Reported measurements

When YCa4O(BO3)3 (at 1064.2 nm, d32) is measured, the second-harmonic coefficient is 2 pm/V.

When Li(N2H5)BeF4 (at 1064 nm, d32) is measured, the second-harmonic coefficient is 0.064 pm/V.

Researchers measured LiB3O5 (d23, twofold axis along x2, magnitude; sign opposite to d21) and found that its second-harmonic coefficient is 0.85 pm/V.

Researchers measured LiB3O5 (d32) and found that its second-harmonic coefficient is -0.67 pm/V.